Reported measurements

Experiments find that Pd (fcc, volume self-diffusion, for Pd) has an activation energy of diffusion of 2.8 eV.
Experiment gives V (dilute limit, for T) an activation energy of diffusion of 0.094 eV.
Experiments find that Si (interstitial Ni, for Ni, 938 to 1158 K) has an activation energy of diffusion of 0.15 eV.
Experiments find that Ge (intrinsic, for Ge) has an activation energy of diffusion of 3.1 eV.
Experiments find that Ag (self-diffusion, average of experimental values, for Ag) has an activation energy of diffusion of 1.9 eV.
Experiment gives CdO (for O, 903 to 1128 K) an activation energy of diffusion of 4 eV.
Experiments find that Si (for Sn) has an activation energy of diffusion of 4.2 eV.
Experiment gives Zn (P63/mmc, hcp, for Zn, along c, 513 to 691 K) an activation energy of diffusion of 0.95 eV.